formula	unit cell (measured)
Mg1.84Fe0.16SiO4 (forsterite, 293 K)	a = 10.21 Å, b = 5.988 Å, c = 4.76 Å
BaCe0.9Sm0.1O3 (powder, orthorhombically distorted perovskite, pseudocubic cell parameter, oxygen content 3-delta)	a = 4.397 Å
Al63.6Pd30.2Fe6.2 (Fm-3, γ, 1/0 cubic approximant, doubled face-centred cell)	a = 15.519 Å
Ca(Y0.5Nb0.5)O3 (perovskite, monoclinic)	a = 4.03 Å, b = 4.02 Å, c = 4.03 Å
NaCrF4 (NaNbO2F2 type)	a = 7.862 Å, b = 5.328 Å, c = 7.406 Å
LiEuS2 (Fm-3m, NaCl type, cations statistically distributed)	a = 5.606 Å
NaMgH3 (orthorhombic perovskite, 298 K)	a = 5.46 Å, b = 7.698 Å, c = 5.409 Å
CoPtF6 (R-3, powder, LiSbF6 type)	a = 5 Å, c = 13.82 Å
Al2Ni4B2O10	a = 9.2 Å, b = 12.2 Å, c = 2.99 Å
Ba(Co0.33Ta0.67)O3 (hexagonal ordered Ba(Sr0.33Ta0.67)O3 type)	a = 5.776 Å, c = 7.082 Å
MgSb2O6 (P42/mnm, trirutile)	a = 4.63 Å, c = 9.21 Å
NaAl11O17 (P63/mmc, diaoyudaoite)	a = 5.602 Å, c = 22.626 Å
CaWO4 (I41/a, scheelite)	a = 5.25 Å, c = 11.4 Å
Si0.206V0.794 (Pm-3n, A15)	a = 4.729 Å
FePt (film, partially ordered, 20 nm epitaxial film on Cr90Mo10 underlayer, grown at 350 C)	c = 3.76 Å
Li1.06Ni0.5Co0.2Mn0.3O2 (R-3m, powder, synthesised at 940 C)	a = 2.873 Å, c = 14.247 Å
NbO2F (Pm-3m, ReO3 type)	a = 3.885 Å
Se (hexagonal)	a = 4.346 Å, c = 4.954 Å
Cs2NaTbCl6 (Fm-3m, elpasolite (cubic K2NaAlF6 type))	a = 10.767 Å
Co (film, hcp, 50 nm epitaxial on Cr(211)/MgO(110))	a = 2.511 Å
WFe2 (P63/mmc, C14)	a = 4.727 Å, c = 7.704 Å
SrSO4 (orthorhombic)	a = 8.359 Å, b = 5.352 Å, c = 6.866 Å
Al4Fe (decagonal quasicrystal, rounded period along tenfold axis, along c)	c = 16 Å
PbCO3 (cerusite, aragonite type)	a = 5.195 Å, b = 8.436 Å, c = 6.152 Å
LaNi1.2Ga2.8 (I4/mmm, BaAl4 type)	a = 4.267 Å, c = 10.2 Å
K (bcc)	a = 5.33 Å
Pr0.5Pt4Ge12 (polycrystal, nominal composition, impurity phases present)	a = 8.615 Å
EuBr3 (PuBr3 type)	a = 12.71 Å, b = 4.019 Å, c = 9.128 Å
Cu5Zn8 (I-43m, γ (D8_2))	a = 8.859 Å
Tl0.4Mg0.4Cr1.6F6 (hexagonal tungsten bronze, orthorhombic deformation)	a = 7.277 Å, b = 12.555 Å, c = 7.416 Å
RhF5 (monoclinic)	a = 12.28 Å, b = 9.95 Å, c = 5.48 Å
Tb2Si2O7 (powder, type E (orthorhombic))	a = 13.797 Å, b = 5.036 Å